| composition | ordered moment [μB], experimental |
|---|---|
| MnFe2O4 (Fd-3m, spinel, octahedral B-site average, about 90% Fe, rest Mn, for Fe, 300 K) | 3.78 |
| TbCu2Si2 (for Tb) | 8.5 |
| Nd2Fe12Si2BH1.9 (P42/mnm, 16k2 site, for Fe, 2 K) | 2.5 |
| PrFeO3 (for Fe, along a, 293 K) | 3.73 |
| Mn0.8Cu0.2 (γ (tetragonal, fct), for Mn, 4.2 K) | 1.06 |
| UGa2 (spin-only magnetic contributions assumed, for U, 4.2 K) | 2.28 |
| Lu2Fe14B (Fe5 site (16k1), for Fe, 77 K) | 2.8 |
| HoCo2Ge2 (I4/mmm, polycrystal, refined with no Co order, for Ho, along c, 4.2 K) | 8.28 |
| CoF3 (distorted ReO3 type, for Co) | 4.4 |
| FeSn (P6/mmm, B35, for Fe, 77 K) | 1.5 |
| CsCuCl3 (for Cu, 4.2 K) | 0.58 |
| YMn2Ge2 (for Mn) | 2.95 |
| CoBr2 (hexagonal, for Co) | 2.8 |
| YBa2Cu3O6.1 (tetragonal, well below Neel temperature, for Cu) | 0.55 |
| Mn3Zn0.96N (polycrystal, antiperovskite, M_NTE phase, for Mn, 180 K) | 2.5 |
| U(Pt0.99Pd0.01)3 (extrapolated to 0 K, large-moment phase, annealed, for U) | 0.11 |
| LiFeO2 (I41/amd, tetragonal, for Fe, 77 K) | 4.5 |
| MnF2 (for Mn) | 5 |
| Tm (4 up 3 down antiphase structure, for Tm, 4.2 K) | 7 |
| BiFeO3 (perovskite, for Fe) | 4 |
| Ni49Mn30Ga21 (Fm-3m, L2_1, Mn on Mn site, austenite close below Curie temperature, 2 T, for Mn) | 1.587 |
| Mn4N (1a site, for Mn) | 3.8 |
| Fe5Si3 (P63/mcm, Mn5Si3 type, one of two inequivalent Fe sites, for Fe) | 1.05 |
| MnPt3 (Pm-3m, Cu3Au type, atomically ordered, for Mn, 77 K) | 3.6 |
| Fe3Si (Fm-3m, D0_3 (AlFe3 type), B/D site, for Fe, 0 K) | 1.35 |
| NpCr2Si2 (I4/mmm, ThCr2Si2 type, for Np) | 1.7 |
| CoAl0.5Fe1.5O4 (Fd-3m, powder, spinel, Co2+ on octahedral B site, for Co, 295 K) | 2.66 |
| DyPd2Sn (for Dy, 1.2 K) | 6.7 |
| YBa2Cu2.92Fe0.08O6.2 (saturation, M1 site (Cu1 chains), site average with Fe, for Cu) | 0.18 |
| BaFe2As2 (orthorhombic, approximate value, for Fe) | 0.8 |
| SrFeO2.9 (perovskite, average over Fe3+ and Fe4+, oxygen-deficient, for Fe, 4 K) | 2.3 |
| NdFeO3 (Pnma, for Fe, 43 K) | 4.57 |